Measured properties

In the laboratory, SnSe2 shows a formation enthalpy of -118 kJ/mol.

According to lab measurements, Ca3Fe2Si3O12 (Ia-3d, andradite, 298 K) has a formation enthalpy of -5770 kJ/mol.

In the laboratory, CrI3 (CrCl3 type) shows a formation enthalpy of -204 kJ/mol.

In the laboratory, K2S2O8 (P-1, triclinic, 298 K) shows a formation enthalpy of -1920 kJ/mol.

In the laboratory, Mn2O3(H2O)3 (orthorhombic, 298 K) shows a formation enthalpy of -1780 kJ/mol.

In the laboratory, Ca4Al2(SO4)0.5Cl(OH)12(H2O)6 (AFm, 298 K) shows a formation enthalpy of -8470 kJ/mol.

According to lab measurements, Re5Si3 (tetragonal, uncertainty 62.8 kJ/mol, 298 K) has a formation enthalpy of -157 kJ/mol.

In the laboratory, FeSO4(NH3) (298 K) shows a formation enthalpy of -1060 kJ/mol.

According to lab measurements, Cu2S (α, 298 K) has a formation enthalpy of -80 kJ/mol.

According to lab measurements, U4O9 (phase stable below 348 K, 298.15 K) has a formation enthalpy of -4510 kJ/mol.

In the laboratory, MgO shows a formation enthalpy of -605 kJ/mol.

According to lab measurements, NiS (from rhombic sulfur, 298 K) has a formation enthalpy of -93 kJ/mol.

In the laboratory, Mg2Al4Si5O18 (cordierite, 298.15 K) shows a formation enthalpy of -9160 kJ/mol.

In the laboratory, S (monoclinic, 298 K) shows a formation enthalpy of 0.3 kJ/mol.

In the laboratory, H3PO4 (298 K) shows a formation enthalpy of -1270 kJ/mol.

According to lab measurements, V3Si (298 K) has a formation enthalpy of -151 kJ/mol.

In the laboratory, UO2SO4(H2O)3 (298 K) shows a formation enthalpy of -2790 kJ/mol.

In the laboratory, Ni3Sn2 (γ) shows a formation enthalpy of -192 kJ/mol.

In the laboratory, PtSn (P63/mmc, NiAs type, 298 K) shows a formation enthalpy of -117 kJ/mol.

In the laboratory, TaC0.792 (298 K) shows a formation enthalpy of -126 kJ/mol.

In the laboratory, Co2As (298.15 K) shows a formation enthalpy of -40 kJ/mol.

According to lab measurements, Fe2Si2O6 (clinoferrosilite, 298 K) has a formation enthalpy of -2390 kJ/mol.

According to lab measurements, AlNH4(SO4)2 (298 K) has a formation enthalpy of -2350 kJ/mol.

In the laboratory, InCl3 (monoclinic, 298 K) shows a formation enthalpy of -537 kJ/mol.

In the laboratory, Be3N2 (cubic, 298 K) shows a formation enthalpy of -590 kJ/mol.

In the laboratory, Ag2O3 shows a formation enthalpy of 34 kJ/mol.

According to lab measurements, Al2O3 (Fd-3m, γ, 298 K) has a formation enthalpy of -1660 kJ/mol.

In the laboratory, CdO shows a formation enthalpy of -261 kJ/mol.

According to lab measurements, NaCl (298 K) has a formation enthalpy of -413 kJ/mol.

In the laboratory, Sb2Se3 (orthorhombic, 298 K) shows a formation enthalpy of -128 kJ/mol.

In the laboratory, CdI2 (α, C6, 298 K) shows a formation enthalpy of -201 kJ/mol.

According to lab measurements, Zn(OH)2 (β, 298 K) has a formation enthalpy of -642 kJ/mol.